Measured properties

- C (Fd-3m, diamond, early work, conflicting values reported, with Au): Schottky barrier for holes (measured) 1.7 eV